Measured properties

composition	reflectance (lab-measured) [%]
InSb (at 619.9 nm, calculated from measured dielectric constants)	44
Ag (at 633 nm, bulk literature value, He-Ne laser light)	94
Ag2HgS2 (P21/c, at 580 nm, imiterite, R2, higher of two polarised values)	31
ZnCO3 (at 11000 nm, smithsonite)	4
Pd14Ag2Te9 (I4/m, at 650 nm, lukkulaisvaaraite, R2, higher of two polarisations)	65
Au (film, at 500 nm, polished electroplated coating)	47
Cu2O (Pn-3m, at 600 nm, cuprite, natural mineral, polished section, mean value)	25
SrTiO3 (at 248 nm, from measured n and k)	29
Te (polycrystal, at 486 nm, native tellurium, polished section, in air)	63
Zn (at 589 nm, derived from measured n and k)	75
Cu (at 1000 nm)	99
Ni (film, at 700 nm, freshly evaporated mirror coating, 293 K)	68
Pd5Sb2 (at 640 nm, stibiopalladinite, R2 of anisotropic section, minor Cu)	57
Ti2O3 (at 589 nm, minimum of anisotropic reflectance)	15
Pt (visible light)	69
Ag (at 500 nm, polished native silver, in air)	87
V7S8 (P3221, at 400 nm, eliopoulosite, natural mineral, ordinary ray, in the basal plane)	32
PbSnS2 (Pnma, at 580 nm, teallite, R2, polished section)	46
Cu2O (cuprite)	27
Mo (at 260 nm)	61
Os (at 10600 nm)	99
RhNiAs (P4/nmm, at 546 nm, zaccariniite, Cu2Sb type, R1, natural grain)	52
Au (film, at 220 nm, freshly evaporated)	28
Sn (at 589.3 nm, bulk)	80